Measured properties

By experiment, one obtains for Sn (film, approximate, centre of resistive transition) a superconducting temperature of 3.7 K. By experiment, one obtains for PdH (Fm-3m, NaCl structure, prepared by low-temperature hydrogen ion implantation) a superconducting temperature of 9 K. Measurements on TlBa2Ca4Cu5O13 (nominal ideal oxygen content) yield a superconducting temperature of 117 K. By experiment, one obtains for Ba0.6K0.4Fe2As2 (122-type) a superconducting temperature of 38 K. By experiment, one obtains for Bi2Sr2CaCu2O8 (approximate, nominal composition) a superconducting temperature of 90 K. Measurements on Sn (isotopically enriched, average mass 116.2) yield a superconducting temperature of 3.764 K. Measurements on Nb0.85Mo0.15 (bcc) yield a superconducting temperature of 5.3 K. By experiment, one obtains for Be (film, quench-condensed, highly disordered film, approximate) a superconducting temperature of 9.3 K. By experiment, one obtains for SnSb a superconducting temperature of 2.3 K. Measurements on Mn0.16TaS2(H2O)2 yield a superconducting temperature of 2.6 K. By experiment, one obtains for Cd (zero field) a superconducting temperature of 0.56 K. By experiment, one obtains for Tl2Ba2Ca3Cu4O12 a superconducting temperature of 104 K.